MgZn5
Forbidden gap: 0 eV

ZnS
Forbidden gap: 3.67 eV

ZnI2
Forbidden gap: 4.75 eV

ZnGeP2
Forbidden gap: 2.2 eV